{"formula": "Mg1.8Fe0.2SiO4 (at 589 nm, olivine, gem peridot, about 10% Fe, typical value, greatest principal value)", "source": "experimental", "refractive index": 1.69}
{"formula": "BaSO4 (at 589 nm, orthorhombic, middle principal value, 298 K)", "source": "experimental", "refractive index": 1.638}
{"formula": "SnO2 (P42/mnm, at 589 nm, cassiterite)", "source": "experimental", "refractive index": 1.9968}
{"formula": "Gd2(MoO4)3 (at 1064 nm, along c)", "source": "experimental", "refractive index": 1.8637}
{"formula": "Ca3Al2SO4F8(OH)2(H2O)2 (creedite, least principal value)", "source": "experimental", "refractive index": 1.461}
{"formula": "Al2O3 (R-3c, at 700 nm, corundum, grown by heat exchanger method, in the basal plane)", "source": "experimental", "refractive index": 1.7655}
{"formula": "Rb2CrO4 (at 589 nm, greatest principal value, 298 K)", "source": "experimental", "refractive index": 1.72}
{"formula": "Sb2O3", "source": "experimental", "refractive index": 2.087}
{"formula": "Na (at 488 nm)", "source": "experimental", "refractive index": 0.065}
{"formula": "Ca4Al2(OH)12SO4(H2O)6 (at 589 nm, middle principal value)", "source": "experimental", "refractive index": 1.504}
{"formula": "Mg3Si4O10(OH)2 (at 589 nm, talc, least principal value)", "source": "experimental", "refractive index": 1.539}
{"formula": "Ge (Fd-3m, diamond)", "source": "experimental", "refractive index": 3.99}